Experimental results

compound, source, elastic constant C11 [GPa]
Mg (hexagonal), experimental, 63
"Cu (fcc, listed beside 0 K calculations)", experimental, 170
"GaAs (heavily doped p-type, adiabatic, 300 K)", experimental, 118
ZrSiO4 (zircon), experimental, 424
"VN (film, cubic, epitaxial (001) film on MgO)", experimental, 533
"Lu (P63/mmc, hcp, 198 K)", experimental, 88
"FeS2 (Pa-3, pyrite)", experimental, 362
"Mg1.8Fe0.2SiO4 (olivine, 1500 K)", experimental, 272
"La3Ga5SiO14 (langasite, 298 K)", experimental, 189
Mg0.76Fe0.24O (ferropericlase), experimental, 266
"NH4Br (solid, 300 K)", experimental, 34
"LiNbO3 (trigonal, 3m)", experimental, 203
"FeS2 (Pa-3, pyrite, 301 K)", experimental, 385
"Ge (Fd-3m, diamond, 298 K)", experimental, 132
"Ge (Fd-3m, diamond, 298 K)", experimental, 124
V (300 K), experimental, 229
"TiC (cubic, 298 K)", experimental, 513
"O2 (γ-O, 54.4 K)", experimental, 2.6
"U (α, orthorhombic)", experimental, 215
"LiI (Fm-3m, NaCl type, 295 K)", experimental, 29
"TiO2 (P42/mnm, rutile, adiabatic, 298 K)", experimental, 271
"Sc (P63/mmc, α, hcp, 300 K)", experimental, 99
MgO, experimental, 288
LiNbO3, experimental, 198
Mn2SiO4 (300 K), experimental, 258
Al2O3 (1800 K), experimental, 427
"Al (rounded, listed as longitudinal stiffness, 298 K)", experimental, 110
"NaCl (Fm-3m, rock salt, early data of 1874, recalculated 1884)", experimental, 45
KAl0.865Cr0.135(SO4)2(H2O)12 (298 K), experimental, 25
RbCl (295 K), experimental, 36
"CaF2 (Fm-3m, fluorite, 77 K)", experimental, 171
"Ru (hexagonal, 298 K)", experimental, 563